| formula | heat capacity [J/(mol K)], measured |
|---|---|
| PbSiO3 (298 K) | 90 |
| Cu5FeS4 (bornite, 298 K) | 242.9 |
| Ta2AlC (ceramic, 298 K) | 94 |
| Mg3Si2O5(OH)4 (chrysotile, 298.15 K) | 273.86 |